Laboratory data

Q: What bulk modulus has been measured for Zn (P63/mmc, hcp)?
A: 60 GPa.

Task: give the experimental result for Mg2SiO4 (β, 298 K).
Answer: bulk modulus 174 GPa